Measured properties

compound	unit cell (measured)
Tb2TiO5 (powder, orthorhombic, 1073 K)	a = 10.473 Å, b = 11.296 Å, c = 3.76 Å
Ni2TiAl (Fm-3m, L2_1)	a = 5.86 Å
Fe0.3Mg0.7O (Fm-3m, rock-salt, Fe3+ 0.008 per formula unit)	a = 4.249 Å
LaCrO3 (perovskite, pseudo-cubic cell parameter)	a = 3.883 Å
AlSb (298 K)	a = 6.1 Å
SrPt2Sb2 (CaBe2Ge2 type)	a = 4.603 Å, c = 10.565 Å
TiN (Fm-3m, NaCl type)	a = 4.235 Å
Cu2SiSe3 (β, monoclinic)	a = 6.669 Å, b = 11.797 Å, c = 6.633 Å